Values from experiment

formula	elastic constant C33 (measured) [GPa]
SiO2 (β quartz, 873 K)	107
In (tetragonal, 293 K)	44.4
Y	76.9
Li2B4O7	56.8